By experiment, one obtains for Ni2SiO4 (Pnma, olivine type, T-O(3) bond of tetrahedron, for Si-O) a bond length of 1.637 Å. Measurements on PtCoO2 (HNaF2 (CuFeO2) type, metal-metal distance to 6 equatorial Pt, not the shorter Pt-O bond, for Pt-Pt) yield a bond length of 2.83 Å. Measurements on La2Ni7 (P63/mmc, powder, Ce2Ni7 type, for La-Ni) yield a bond length of 2.85 Å. By experiment, one obtains for Ti2O3 (R-3c, corundum, mean M-O distance, six-coordinate metal, for Ti-O) a bond length of 2.05 Å. Measurements on BaUO4 (for U-O) yield a bond length of 1.9 Å. Measurements on BaS4O6(H2O)2 (one terminal S-SO3 bond, for S-S) yield a bond length of 2.1 Å. Measurements on BaZrO3 (perovskite, for Ba-O) yield a bond length of 2.95 Å. Measurements on KF (for K-F) yield a bond length of 2.67 Å. By experiment, one obtains for RbCaF3 (Pm-3m, perovskite, for Ca-F) a bond length of 2.23 Å. By experiment, one obtains for Ba4Sb4Se11 (one of two distinct Se-Se pairs, for Se-Se) a bond length of 2.421 Å. Measurements on Cs2O (CdI2 type, for Cs-O) yield a bond length of 2.86 Å. Measurements on BaO2 (I4/mmm, CaC2 type, for Ba-O) yield a bond length of 2.68 Å. Measurements on NbOPO4 (one short bond of distorted octahedron, for Nb-O) yield a bond length of 1.78 Å. By experiment, one obtains for CdS (P63mc, wurtzite, for Cd-S) a bond length of 2.52 Å. By experiment, one obtains for IrTe2 (CdX2 type (layered), for Ir-Te) a bond length of 2.65 Å. Measurements on TiO2 (P42/mnm, rutile, two longer bonds of octahedron, for Ti-O) yield a bond length of 1.98 Å. Measurements on CuWO4 (distorted wolframite, four shorter bonds of distorted octahedron, for Cu-O) yield a bond length of 1.98 Å. By experiment, one obtains for Mn (Im-3m, δ-Mn (bcc), phase stable above 1408 K, for Mn-Mn) a bond length of 2.67 Å. Measurements on Ba2YCu3O6.5 (Cu(1)-O(1), chain copper site, for Cu-O) yield a bond length of 1.795 Å. By experiment, one obtains for In2MgTe4 (I-42m, β-Cu2HgI4 type, mixed In/Mg 4(d) site, for In-Te) a bond length of 2.75 Å. By experiment, one obtains for YVO4 (I41/amd, mean over 8 neighbours, for Y-O) a bond length of 2.362 Å. By experiment, one obtains for Na(NH3)2.3C26.9 (stage 2 graphite intercalation compound, in-plane, for C-C) a bond length of 1.4264 Å. By experiment, one obtains for Ag2SO4 (mean Ag-O distance, for Ag-O) a bond length of 2.5 Å. By experiment, one obtains for FeSb2S4 (berthierite, shortest bond, second Sb site, for Sb-S) a bond length of 2.43 Å.